Laboratory data

formula, source, elastic constant C44 [GPa]
"Al4SiO8 (mullite, 298 K)", experimental, 110.3
"Ni (Fm-3m, fcc, 298 K)", experimental, 124.7
C (graphite), experimental, 4
"AlN (P63mc, wurtzite, 298 K)", experimental, 125
"ZnS (cubic, 193 K)", experimental, 46.6
CaCO3 (aragonite), experimental, 41.2
"Be (hexagonal, 225 K)", experimental, 164.6
Al72Pd19.5Mn8.5 (quasicrystal), experimental, 69.3
TlBr (240 K), experimental, 8.05
"ZnO (P63mc, wurtzite)", experimental, 42
"Zn (hexagonal close-packed, shear modulus in the glide system, 1/s44)", experimental, 40.01
"PbZrO3 (cubic perovskite, paraelectric phase, about 151 K above the antiferroelectric transition)", experimental, 71.3
LaF3 (298 K), experimental, 34
W (298 K), experimental, 157
"La (fcc, metastable fcc phase, 298 K)", experimental, 18
GaSb (293 K), experimental, 43.24
MgO (300 K), experimental, 156
"NaI (Fm-3m, NaCl type, adiabatic, 298 K)", experimental, 7.42
KH2PO4 (293 K), experimental, 12.48
CdTe (77 K), experimental, 20.61
GaAs, experimental, 58.9
"Fe3O4 (magnetite, 298 K)", experimental, 97.1
Ta, experimental, 82.6
PbS (cubic), experimental, 24.8
"AlSb (cubic, 300 K)", experimental, 41.55
LiNbO3 (873 K), experimental, 53.5
"NaI (cubic, 298 K)", experimental, 7.36
"CaCO3 (R-3c, calcite, 298 K)", experimental, 34.2
"Ho (P63/mmc, α, hcp, adiabatic, 300 K)", experimental, 25.92
"Y3Fe2(FeO4)3 (garnet, 298 K)", experimental, 76.6
Co2SiO4 (400 K), experimental, 46.2
HgTe (cubic), experimental, 21.2